Measured properties

- Ge (donor, 1S ground state, lowest valley-orbit level, for As): defect level below the conduction band (experimental) 14.17 meV